Experimental results

By experiment, one obtains for BaTiO3 (tetragonal, ferroelectric to cubic paraelectric phase, 333 K) a transition pressure of 10 kbar.

Measurements on GaAs (increasing pressure) yield a transition pressure of 180 kbar.

Measurements on Fe (Im-3m, α, bcc, to close-packed Fe, listed as cubic or hexagonal, 293 K) yield a transition pressure of 133 kbar.

By experiment, one obtains for FeGeO3 (clinopyroxene, decomposes to Fe2GeO4 spinel + GeO2 rutile, 973 K) a transition pressure of 10 kbar.

By experiment, one obtains for GaAs (to metallic phase) a transition pressure of 180 kbar.

Measurements on NaAlO2 (ordered wurtzite, to ordered rock-salt structure, 673 K) yield a transition pressure of 40 kbar.

Measurements on GaAs (to orthorhombic structure, preliminary result) yield a transition pressure of 170 kbar.

Measurements on SmS (approximate, from Sm2+ phase to contracted mixed-valence phase) yield a transition pressure of 6 kbar.

Measurements on Co2SiO4 (Pnma, olivine, to spinel, 1173 K) yield a transition pressure of 70 kbar.

By experiment, one obtains for Cs (Fm-3m, A1 (fcc), from high-pressure A1 to A1 with smaller unit cell, 298 K) a transition pressure of 42 kbar.

Measurements on GaP (polycrystal, to unidentified structure, not cubic or beta-Sn, possibly tetragonal) yield a transition pressure of 220 kbar.

By experiment, one obtains for Sm0.80Eu0.20S (black (semiconducting), to golden metallic phase, increasing pressure) a transition pressure of 15 kbar.